Laboratory data

MgO (film, 1s, surface layer on Mg alloy, for O) | measured | core-level binding energy 530.7 eV
V (3p, for V) | measured | core-level binding energy 37.2 eV
Sm(IO3)3 (3d3/2, relative to vacuum level, for Sm) | measured | core-level binding energy 1118.6 eV
Na (2p, for Na) | measured | core-level binding energy 30.5 eV
LiNi0.5Mn1.5O4 (powder, ordered spinel, 2p3/2, Mn4+ component, made at 700 C with microwave, for Mn) | measured | core-level binding energy 643.4 eV
In2S3 (3d5/2, for In) | measured | core-level binding energy 445.1 eV
B (B 1s, for B) | measured | core-level binding energy 189.4 eV
Er (4d5/2, for Er) | measured | core-level binding energy 168 eV